formula	static permittivity (measured)
SrBi4Ti4O15 (film, at 1 kHz, spin-coated, annealed at 700 C, random orientation)	187.4
KNbO3 (unclamped, ferroelectric mm2 phase, along a)	160
Ba0.7Sr0.3TiO3 (P4mm, ceramic, tetragonal, at 1 kHz, submicron grains, 298 K)	1553
LiNbO3 (at 94 GHz, along c)	27
BaTiO3 (ceramic, tetragonal, 298 K)	1700
Ca(Tb0.5Nb0.5)O3 (ceramic, at microwave frequency)	27
InSb (listed only as dielectric constant)	18
CoO (Fm-3m, rock salt, independent of frequency, 298 K)	13
InI (298 K)	26
HgTe	20.8
KCl (at 1592 Hz, along [100], 300 K)	4.8108
Ba0.65Sr0.35TiO3 (10 kHz, zero bias after field cycle, close to Curie point, along [100], 293 K)	10790
SiO2 (amorphous, film, plasma CVD film)	4.6
Al2O3 (sapphire, room or low temperature, not distinguished, along c)	11.6
Pb(Mg0.24Nb0.48Ti0.28)O3 (perovskite, eps33, constant stress, [001]-poled polydomain, along [001], 298 K)	5479
Mg2SiO4 (forsterite, at 1 MHz, along c, 293 K)	7.11